Experiments find that Al(OH)3 (at 589 nm, least principal value) has a refractive index of 1.566.
Experiment gives BeO (at 450 nm, along c) a refractive index of 1.744.
Experiment gives ZnCl2 (at 589 nm, in the basal plane, 298 K) a refractive index of 1.687.
Experiment gives Ba(OH)2(H2O)8 (at 589 nm, least principal value) a refractive index of 1.471.
Experiments find that ZrSiO4 (I41/amd, at 589 nm, zircon, along c) has a refractive index of 1.96.
Experiment gives CaCO3 (R-3c, at 1229 nm, calcite, along c) a refractive index of 1.479.
Experiment gives MgB4O5(OH)4(H2O)7 (P-1, at 589 nm, hungchaoite, least principal value) a refractive index of 1.445.
Experiments find that SiC (at 589 nm, moissanite, in the basal plane) has a refractive index of 2.648.
Experiment gives Hg2Cl2 (at 589 nm, calomel, along c) a refractive index of 2.65.
Experiments find that Ca4Al2Fe2O10 (at 671 nm, brownmillerite, least principal value) has a refractive index of 1.96.
Experiment gives MnSO4(H2O)5 (at 589 nm) a refractive index of 1.495.
Experiments find that LiAlSi2O6 (at 589 nm, spodumene (kunzite), greatest principal value) has a refractive index of 1.67.
Experiment gives K2(UO2)2(PO4)2(H2O)6 (P4/nmm, at 589 nm, meta-ankoleite, average index) a refractive index of 1.58.
Experiments find that CdTe (film, at 2000 nm) has a refractive index of 2.7.
Experiments find that Co (at 12398 nm, along c) has a refractive index of 6.71.
Experiment gives TiO2 (at 380 nm, thin-film databook value) a refractive index of 2.55.
Experiments find that AlN (film, at 550 nm, sputtered at 20% nitrogen, 298 K) has a refractive index of 2.05.
Experiments find that Fe2TiO5 (at 671 nm, pseudobrookite, Li light, least principal value) has a refractive index of 2.38.
Experiment gives LiTaO3 (R3c, at 4000 nm, along c, 298 K) a refractive index of 2.0377.
Experiment gives CaAl2Si2O8 (P-1, at 589 nm, anorthite, low temperature modification, synthetic, middle principal value) a refractive index of 1.5834.
Experiments find that SrCu(Si2O5)2 (at 589 nm, least principal value) has a refractive index of 1.588.
Experiment gives Ca0.8Li0.3Al10.7O17 (R-3m, film, β''-Al2O3 type, single-crystal film, along c) a refractive index of 1.672.
Experiments find that MnAl2(SO4)4(H2O)22 (at 589 nm, apjohnite, least principal value) has a refractive index of 1.478.
Experiment gives S (at 671 nm, orthorhombic, least principal value, 293 K) a refractive index of 1.9398.
Experiment gives Pb2(UO2)3O2(PO4)2(H2O)5 (P21/m, at 589 nm, dumontite, least principal value) a refractive index of 1.88.
Experiments find that Al2SiO4F2 (at 589 nm, topaz, least principal value) has a refractive index of 1.607.
Experiments find that Gd3Sc2Ga3O12 (Ia-3d, at 1060 nm, garnet, Cr,Nd-doped) has a refractive index of 1.943.
Experiments find that Be3Al2Si6O18 (at 589 nm, beryl (emerald), least principal value) has a refractive index of 1.577.
Experiment gives C (Fd-3m, at 313 nm, diamond, 287 K) a refractive index of 2.5254.
Experiment gives Ir3Si5 (film, at 619.9 nm, polycrystalline film) a refractive index of 3.581.
Experiments find that Si (at 25000 nm) has a refractive index of 3.4201.
Experiment gives ZnTe (F-43m, at 5100 nm, zincblende) a refractive index of 2.71.